Measured properties

## C6N9H3(HCl) (P63/m, graphitic layered (ILB0), third-order Birch-Murnaghan fit to 21 GPa, no pressure medium, 298 K)
Experimental results
pressure derivative of the bulk modulus: 4.8

## MgO (Fm-3m, rock salt, adiabatic modulus, isothermal pressure derivative, 298 K)
Experimental results
pressure derivative of the bulk modulus: 4.16

## Ca3Al2Si3O12 (powder, grossular, isothermal, bulk modulus fixed from Brillouin data)
Experimental results
pressure derivative of the bulk modulus: 6.1

## (Mg0.6Fe0.4)2SiO4 (Fd-3m, ringwoodite, isothermal)
Experimental results
pressure derivative of the bulk modulus: 5.4

## Mg3Al2Si3O12 (Ia-3d, pyrope)
Experimental results
pressure derivative of the bulk modulus: 5.4

## FeO
Experimental results
pressure derivative of the bulk modulus: 4

## CrO2
Experimental results
pressure derivative of the bulk modulus: 5.8

## Mg2SiO4 (forsterite)
Experimental results
pressure derivative of the bulk modulus: 4.3

## NH3 (solid, high-pressure solid, extrapolated to zero pressure, 298 K)
Experimental results
pressure derivative of the bulk modulus: 5.29

## Zn (Rydberg-Vinet fit, updated ruby pressure scale, 300 K)
Experimental results
pressure derivative of the bulk modulus: 5.705

## BN (cubic, nanocrystalline)
Experimental results
pressure derivative of the bulk modulus: 2.3

## K (adiabatic bulk modulus, isothermal pressure derivative, 298 K)
Experimental results
pressure derivative of the bulk modulus: 3.97

## Al2O3 (sapphire)
Experimental results
pressure derivative of the bulk modulus: 4.5

## Mg3.38Al1.24Si3.38O12 (garnet (pyrope-majorite), isothermal)
Experimental results
pressure derivative of the bulk modulus: 4.9

## Au (isothermal, 298 K)
Experimental results
pressure derivative of the bulk modulus: 6.51

## MgAl2O4 (Fd-3m, spinel, adiabatic modulus, at about the Debye temperature)
Experimental results
pressure derivative of the bulk modulus: 5.7

## CsCl (286 K)
Experimental results
pressure derivative of the bulk modulus: 5.64

## ScSb
Experimental results
pressure derivative of the bulk modulus: 9.5

## Mg1.86Fe1.08Ca0.06Al2Si3O12 (Ia-3d, garnet, adiabatic modulus)
Experimental results
pressure derivative of the bulk modulus: 4.93

## Fe3C (cementite, paramagnetic state, from equation-of-state fit)
Experimental results
pressure derivative of the bulk modulus: 4.68

## PbTe (Fm-3m, NaCl-type, isothermal, 298 K)
Experimental results
pressure derivative of the bulk modulus: 4.891